Values from experiment

- Rh (fcc, 293 K): resistivity (experimental) 4.6 μΩ cm
- Pb (293 K): resistivity (experimental) 22.2 μΩ cm
- Sn (body-centred tetragonal, 298 K): resistivity (experimental) 11.5 μΩ cm
- Nb (bcc, 293 K): resistivity (experimental) 13 μΩ cm
- Nb (bcc): resistivity (experimental) 14.4 μΩ cm
- Ti (pure titanium, 293 K): resistivity (experimental) 42 μΩ cm
- Co70.5Fe4.5Si10B15 (amorphous): resistivity (experimental) 150 μΩ cm
- TaB2 (P6/mmm, C32): resistivity (experimental) 21 μΩ cm
- MoSi2 (film, sintered at 1000 °C): resistivity (experimental) 100 μΩ cm
- Ba (293 K): resistivity (experimental) 39 μΩ cm
- Pu (α, value at 4 K subtracted, 300 K): resistivity (experimental) 138 μΩ cm
- Fe (99%+ purity, 293 K): resistivity (experimental) 10 μΩ cm
- Be (conductivity, rounded to one figure): resistivity (experimental) 3.3 μΩ cm
- Ag (printed as conductivity, 293 K): resistivity (experimental) 1.64 μΩ cm
- CeS: resistivity (experimental) 90 μΩ cm
- YB4 (high-purity, along [100], 300 K): resistivity (experimental) 26.2 μΩ cm
- As: resistivity (experimental) 38 μΩ cm
- ZrC (773 K): resistivity (experimental) 97 μΩ cm
- Cr2N (293 K): resistivity (experimental) 84 μΩ cm
- PdGe (film, grown by annealing Pd film on undoped Ge(001)): resistivity (experimental) 13 μΩ cm
- TiSi2: resistivity (experimental) 16.1 μΩ cm
- Gd (α, along a, 298 K): resistivity (experimental) 135.1 μΩ cm
- Zn (printed as conductivity, 273 K): resistivity (experimental) 5.52 μΩ cm
- W (bulk pure metal, 295 K): resistivity (experimental) 5.3 μΩ cm
- Nd (polycrystal, 373.2 K): resistivity (experimental) 74 μΩ cm
- Pt0.75Ir0.25 (alloy wire, nominal 25% Ir): resistivity (experimental) 32 μΩ cm
- Mg (298 K): resistivity (experimental) 4.02 μΩ cm
- C (graphite, electrical conductivity, annealed pyrolytic graphite, 1088 K): resistivity (experimental) 105 μΩ cm
- Hf (contains 0.7% Zr, 273 K): resistivity (experimental) 32.4 μΩ cm
- Ta (300 K): resistivity (experimental) 13.35 μΩ cm
- Pt (commercially pure metal, 293 K): resistivity (experimental) 10.58 μΩ cm
- Zn: resistivity (experimental) 5.2 μΩ cm